Experimental results

Au | measured | elastic constant C11 190 GPa
Al (Fm-3m, fcc, 298 K) | measured | elastic constant C11 108.2 GPa
Re (78 K) | measured | elastic constant C11 630.6 GPa
Fe3Al (298 K) | measured | elastic constant C11 171 GPa
Si (cubic, adiabatic, 298 K) | measured | elastic constant C11 166 GPa
Al (cubic, 298 K) | measured | elastic constant C11 107 GPa
La2CuO4 (orthorhombic, axis 3 normal to Cu-O planes; in-plane axes 1 and 2 not distinguished, 297 K) | measured | elastic constant C11 171.9 GPa
Co (P63/mmc, α (hcp), adiabatic, 298 K) | measured | elastic constant C11 306.28 GPa
Ca3Al2Si3O12 (grossular garnet, 1350 K) | measured | elastic constant C11 278.8 GPa
Ca3Cr2Si3O12 (Ia-3d, uvarovite, garnet, 298 K) | measured | elastic constant C11 304 GPa
SiO2 (amorphous, isotropic solid) | measured | elastic constant C11 78.5 GPa
KBr (Fm-3m, B1, adiabatic, 298 K) | measured | elastic constant C11 34.19 GPa
NH4H2PO4 (tetragonal, constant electric field (E = 0)) | measured | elastic constant C11 67.6 GPa
MgO (cubic) | measured | elastic constant C11 294 GPa
SrSO4 (celestite, 298 K) | measured | elastic constant C11 104.4 GPa
NaCl (adiabatic, 300 K) | measured | elastic constant C11 48.2 GPa
NaCl (Fm-3m, halite, 1050 K) | measured | elastic constant C11 23.18 GPa
KCl | measured | elastic constant C11 43 GPa
Mg3Al2Si3O12 (pyrope, garnet, 298 K) | measured | elastic constant C11 296.2 GPa
KBr (Fm-3m, NaCl type) | measured | elastic constant C11 35 GPa
CsBr | measured | elastic constant C11 30.7 GPa
FeO (wüstite) | measured | elastic constant C11 217 GPa
Ca3Fe2Si3O12 (Ia-3d, andradite, garnet, 96 mol% andradite, 298 K) | measured | elastic constant C11 289 GPa
LiTaO3 (constant electric field, 298 K) | measured | elastic constant C11 233 GPa